{"formula": "SiO2 (low quartz (α), 298 K)", "source": "experimental", "unit cell": "a = 4.91 Å, c = 5.41 Å"}
{"formula": "Cu0.9484In0.0516 (303 K)", "source": "experimental", "unit cell": "a = 3.66 Å"}
{"formula": "Cs8Sn46 (clathrate)", "source": "experimental", "unit cell": "a = 12.11 Å"}
{"formula": "CaFFeAs (P4/nmm, ZrCuSiAs type)", "source": "experimental", "unit cell": "a = 3.88 Å, c = 8.58 Å"}